AgLu is a metallic conductor, and has no band gap.

Eg(Lu2O3) = 5.5 eV.